Tl (low-temperature value) by measurement -> Debye temperature 78.5 K
Pr0.5Pt4Ge12 (polycrystal, calorimetric) by measurement -> Debye temperature 198 K
Nb by measurement -> Debye temperature 276 K
Na (value at absolute zero) by measurement -> Debye temperature 157 K
Al (fcc) by measurement -> Debye temperature 394 K
CaF2 (Fm-3m, fluorite, elastic) by measurement -> Debye temperature 538 K
C (Fd-3m, diamond, near 0 K, from T^3 law, calorimetric) by measurement -> Debye temperature 2230 K
Sn (white tin) by measurement -> Debye temperature 170 K
Ti (chosen to fit specific heat at 100-300 K, calorimetric, 100 to 300 K) by measurement -> Debye temperature 350 K
Ba8Ga16Sn30 (I-43m, type-VIII clathrate, p-type, calorimetric) by measurement -> Debye temperature 200 K
C (diamond, low-temperature limit, calorimetric) by measurement -> Debye temperature 2200 K
Al (fcc) by measurement -> Debye temperature 418 K
Ru (measured at about half the Debye temperature) by measurement -> Debye temperature 600 K
Ar (solid, from low-temperature heat capacity, calorimetric) by measurement -> Debye temperature 84 K
CaF2 (from specific heat between 1/2 and 3/4 of the Debye temperature, calorimetric) by measurement -> Debye temperature 474 K
KBr (from low-temperature elastic constants, elastic) by measurement -> Debye temperature 172 K
Sn (from low-temperature heat capacity, calorimetric) by measurement -> Debye temperature 185 K
Mo0.221Re0.222Ru0.278Pd0.102Pt0.183 (hcp) by measurement -> Debye temperature 398 K
Rb by measurement -> Debye temperature 58 K
C (diamond, Debye curve fitted at T near the Debye temperature, calorimetric) by measurement -> Debye temperature 1840 K
Ta (calorimetric, 0 K) by measurement -> Debye temperature 247 K
Sb by measurement -> Debye temperature 201 K
KBr (fitted to heat capacity curve, calorimetric) by measurement -> Debye temperature 177 K
NaCl (Fm-3m, NaCl structure, from elastic constants, elastic) by measurement -> Debye temperature 306.1 K
KCl (room temperature fit, calorimetric, 298 K) by measurement -> Debye temperature 227 K
Al (from T^3 law at one temperature, calorimetric, 32.4 K) by measurement -> Debye temperature 398 K
KF (from measurements near half the Debye temperature) by measurement -> Debye temperature 335 K
MnF2 (P42/mnm, rutile, elastic) by measurement -> Debye temperature 367 K
Mo (Debye fit where cv is half the Dulong-Petit value, calorimetric) by measurement -> Debye temperature 380 K
Zn (from Mössbauer recoilless fraction, along c) by measurement -> Debye temperature 149 K
Na (Im-3m, bcc, T = 0 limit, from lattice heat capacity at fixed volume, calorimetric, 0 K) by measurement -> Debye temperature 152.5 K
Ir by measurement -> Debye temperature 425 K